Experimental results

compound & method & thermal conductivity [W/(m K)] \\
\hline
ZrC (95% dense, 2373 K) & experiment & 43.5 \\
C (graphite, pyrolytic, along c, 600 K) & experiment & 2.6 \\
Gd3Ga5O12 (Ia-3d, garnet) & experiment & 7.05 \\
SiC (ceramic, sintered and post-HIPed, 98-99% SiC, zero porosity, guideline value, 873 K) & experiment & 55 \\
Al2O3 (density 3800 kg/m3) & experiment & 29 \\
Ru0.5Pd0.5Sb3 (skutterudite, lattice part, approximate) & experiment & 1.4 \\
ThO2 (1523 K) & experiment & 2.1 \\
CuCl (cubic, 300 K) & experiment & 0.8 \\
Gd0.987Nd0.013VO4 (I41/amd, zircon, 1.3 at% Nd, along [011], 300 K) & experiment & 11.7 \\
Zr (1200 K) & experiment & 26 \\
Al (99.98% purity) & experiment & 232 \\
Nb (300 K) & experiment & 54.5 \\